{"formula": "BiFeO3 (perovskite, G-type with spiral spin structure when undoped)", "source": "experimental", "magnetic order": "antiferromagnetic"}
{"formula": "Tm (P63/mmc, hcp, 4,3,4,3 structure, 4 K)", "source": "experimental", "magnetic order": "ferrimagnetic"}
{"formula": "FePt3 (ordered alloy, two antiferromagnetic phases admixed)", "source": "experimental", "magnetic order": "antiferromagnetic"}
{"formula": "FeCoF5(H2O)2", "source": "experimental", "magnetic order": "ferrimagnetic"}
{"formula": "Sr2CoMoO6 (I4/m, tetragonal double perovskite, stoichiometric)", "source": "experimental", "magnetic order": "antiferromagnetic"}
{"formula": "Y2Fe14B (P42/mnm)", "source": "experimental", "magnetic order": "ferromagnetic"}
{"formula": "Nd0.5Sr0.5MnO3 (charge-ordered low-temperature state, ferromagnetic at higher temperature)", "source": "experimental", "magnetic order": "antiferromagnetic"}
{"formula": "MnNi (P4/mmm, tetragonal)", "source": "experimental", "magnetic order": "antiferromagnetic"}
{"formula": "NpSb (type-I structure)", "source": "experimental", "magnetic order": "antiferromagnetic"}
{"formula": "Au2MnIn (Fm-3m, L21)", "source": "experimental", "magnetic order": "ferromagnetic"}
{"formula": "LiMnAs", "source": "experimental", "magnetic order": "antiferromagnetic"}
{"formula": "GeCo2O4", "source": "experimental", "magnetic order": "antiferromagnetic"}